Researchers measured SiO2 (P42/mnm, stishovite, to CaCl2-type (Pnnm), approximate, 298 K) and found that its transition pressure is 55 GPa. When KI (Fm-3m, NaCl type, to CsCl type (coordination 6 to 8)) is measured, the transition pressure is 1.8 GPa. Researchers measured NaCl (Fm-3m, B1, to B2 (CsCl-type)) and found that its transition pressure is 26.8 GPa. When Pr (c (cubic close-packed), to hR24) is measured, the transition pressure is 7.4 GPa. Researchers measured GaAs (Pa-3, SC16, to Cmcm, on pressure increase, 298 K) and found that its transition pressure is 22 GPa. Researchers measured ZrW2O8 (P213, α (cubic), to orthorhombic γ phase, onset, complete at about 0.5 GPa) and found that its transition pressure is 0.2 GPa. When As (simple cubic, to As(III) structure) is measured, the transition pressure is 48 GPa. Researchers measured HoPO4 (I41/amd, xenotime, to monazite, onset, hydrostatic) and found that its transition pressure is 17.7 GPa.